Reported measurements

Experiment gives U3Si (I4/mcm, D0c type) a thermal conductivity of 15.1 W/(m K).
Experiment gives Dy2Zr2O7 (ceramic, fluorite, corrected to full density, 673 K) a thermal conductivity of 1.45 W/(m K).
Experiments find that CaO (at theoretical density, 1273 K) has a thermal conductivity of 7.78 W/(m K).
Experiment gives AlN (ceramic, spark plasma sintered, without reduced graphene oxide) a thermal conductivity of 92.5 W/(m K).
Experiment gives Cu10.5Ni1.0Zn0.5Sb4S13 (I-43m, tetrahedrite, total, p-type, 720 K) a thermal conductivity of 0.6 W/(m K).
Experiment gives GdCa4O(BO3)3 (along X (dielectric axis), 424 K) a thermal conductivity of 2.237 W/(m K).
Experiments find that Pb (99%+ purity, 293 K) has a thermal conductivity of 34.7 W/(m K).
Experiment gives Al2O3 (ceramic, α) a thermal conductivity of 32.5 W/(m K).
Experiments find that MgO (Fm-3m, ceramic, periclase, corrected to zero porosity, grain size 8 um, 1073 K) has a thermal conductivity of 9.6 W/(m K).
Experiment gives Mo2N (cubic) a thermal conductivity of 17 W/(m K).
Experiment gives Fe (from smoothed fit to data, 298 K) a thermal conductivity of 81.111 W/(m K).
Experiments find that AgGaGeS4 (Fdd2, 298 K) has a thermal conductivity of 0.399 W/(m K).